formula, source, unit cell
"Cs2KErCl6 (Fm-3m, elpasolite (cubic K2NaAlF6 type))", measured, a = 11.099 Å
"K2RbC60 (powder, fcc, nominal composition)", measured, a = 14.299 Å
TiO2 (orthorhombic), measured, "a = 9.189 Å, b = 5.451 Å, c = 5.15 Å"
"Tl (P63/mmc, hcp, phase stable below 230 C)", measured, "a = 3.45 Å, c = 5.52 Å"
Na1.28Ca4.18Mg0.18Al10.30Si25.71O72(H2O)34 (stilbite), measured, "a = 13.64 Å, b = 18.24 Å, c = 11.27 Å"
"ZnCMn3 (cubic, 298 K)", measured, a = 3.924 Å
"Yb (α, 298 K)", measured, a = 5.485 Å
LiZrS2, measured, a = 3.604 Å
"Ni0.63Ge0.37 (P63/mmc, NiAs type)", measured, a = 3.92 Å
"MgO (Fm-3m, powder, NaCl type, coarse powder, 299 K)", measured, a = 4.212 Å
"ZnMn2O4 (I41/amd, hetaerolite)", measured, "a = 5.74 Å, c = 9.15 Å"
"ZrC0.40N0.50 (Fm-3m, polycrystal, NaCl type)", measured, a = 4.626 Å
"Ca2.89Mg0.11SiO5 (M3, supercell, Z = 36)", measured, "a = 33.083 Å, b = 7.027 Å, c = 18.499 Å"
Pb4In2Bi4S13, measured, "a = 21.34 Å, b = 4 Å, c = 26.49 Å"
Cu5Si (hexagonal), measured, "a = 2.595 Å, c = 4.238 Å"
FeAl2(PO4)2(OH)2(H2O)6 (vauxite), measured, "a = 9.13 Å, b = 11.59 Å, c = 6.14 Å"